composition & method & elastic constant C12 [GPa] \\
\hline
RbBr (Fm-3m, NaCl type, adiabatic, 298 K) & experiment & 4.7 \\
NaBrO3 (298 K) & experiment & 17 \\
Si (Fd-3m, diamond, adiabatic, 298 K) & experiment & 64 \\
Ni2MnGa (Fm-3m, L2_1 austenite, near-stoichiometric, 300 K) & experiment & 92 \\